Ba3Zn0.5Co0.5NbTaO9 (ceramic, perovskite, at microwave frequency, over 95.5% dense) by measurement -> static permittivity 35.09
BaNd0.4Sm1.6Ti5O14 (ceramic, at microwave frequencies) by measurement -> static permittivity 63.2